When ErS (apparent moment at ordinary temperatures, for Er) is measured, the effective paramagnetic moment is 9.5 μB. Researchers measured K3MoCl6(H2O)12 (from susceptibility, for Mo) and found that its effective paramagnetic moment is 3.6 μB. Researchers measured GdNi2P2 (for Gd) and found that its effective paramagnetic moment is 7.86 μB. When AgF2 (Pbca, orthorhombic, for Ag) is measured, the effective paramagnetic moment is 2 μB. When YMnO3 (polycrystal, hexagonal, for Mn) is measured, the effective paramagnetic moment is 4.81 μB. Researchers measured Tb (α, for Tb, 275 to 375 K) and found that its effective paramagnetic moment is 9.7 μB. Researchers measured PrNiGe2 (Cmcm, CeNiSi2 type, for Pr) and found that its effective paramagnetic moment is 3.2 μB. When (NH4)2VO(NCS)4(H2O)5 (for V) is measured, the effective paramagnetic moment is 1.72 μB. Researchers measured GdCu (for Gd) and found that its effective paramagnetic moment is 8.46 μB. When UN (Fm-3m, NaCl type, for U) is measured, the effective paramagnetic moment is 3.1 μB. When Pr2(SO4)3 (fit 65-370 K, for Pr) is measured, the effective paramagnetic moment is 3.62 μB. Researchers measured K3Fe(CN)6 (for Fe) and found that its effective paramagnetic moment is 2.3 μB.